Experimental results

formula & method & vacancy migration energy [eV] \\
\hline
Au (Fm-3m, fcc, diffusion activation energy minus positron vacancy formation energy) & experiment & 0.84 \\
Cu3Au (single vacancies, during long-range ordering) & experiment & 1 \\
Si (doubly negative vacancy) & experiment & 0.18 \\
NiO (for Ni) & experiment & 1.6 \\
NiAl & experiment & 2.4 \\
Ag (Fm-3m, fcc) & experiment & 0.64 \\
Ge (negatively charged vacancy, n-type) & experiment & 0.42 \\
Au (zone-refined gold) & experiment & 0.84 \\